Values from experiment

compound & method & static permittivity \\
\hline
SiO2 (amorphous, fused silica, representative value, very low audio frequency, 298 K) & experiment & 3.8 \\
BaTiO3 (4mm, constant strain, along c) & experiment & 110 \\
Al2O3 (R-3c, corundum, at 10^2-10^9 Hz, in the basal plane) & experiment & 9.34 \\
NH4H2PO4 (clamped, along a) & experiment & 55.5 \\
Ba6Ta4TiO18 (ceramic, microwave frequency) & experiment & 27 \\
HfO2 (stabilized with 15% yttria, 298 K) & experiment & 22 \\
Nb2O5 (film, anodised thin film) & experiment & 45 \\
GaP & experiment & 10.75 \\